Values from experiment

## SiC (P63mc, 6H, p-type, contact deposited at 900 C, with WC)
Experimental results
Schottky barrier for holes: 1.81 eV